Values from experiment

Researchers measured Pt and found that its vacancy migration energy is 32 kcal/mol.

Researchers measured LiF (for Li) and found that its vacancy migration energy is 16 kcal/mol.